{"formula": "SnI4 (Pa-3, cubic)", "source": "measured", "unit cell": "a = 12.26 Å"}
{"formula": "Bi4Ti3O12 (powder, orthorhombic)", "source": "measured", "unit cell": "a = 5.448 Å, b = 32.81 Å, c = 5.41 Å"}